Bandgap
- Tl₄SiS₄: 2.2 eV
- TaGeSi: 0 eV
- osmium sesquisilicide: 2.3 eV
- CePt₂Si₂: 0 eV